Experimental results

- NiS (powder, NiAs type): pressure derivative of the bulk modulus (experimental) 4.4
- AlN (Fm-3m, rock-salt, high-pressure phase, zero-pressure value): pressure derivative of the bulk modulus (experimental) 4.8
- NaF (298 K): pressure derivative of the bulk modulus (experimental) 5
- NaBr (NaCl structure, from pressure derivatives of single-crystal elastic constants): pressure derivative of the bulk modulus (experimental) 5.29
- CaO (Fm-3m, rock salt, isothermal modulus, 298 K): pressure derivative of the bulk modulus (experimental) 5.82
- TiB2: pressure derivative of the bulk modulus (experimental) 2.2
- MgO (Birch-Murnaghan fit, 300 K): pressure derivative of the bulk modulus (experimental) 3.99
- Mg1.83Fe1.08Ca0.06Al2Si3O12 (Ia-3d, garnet, adiabatic modulus): pressure derivative of the bulk modulus (experimental) 4.74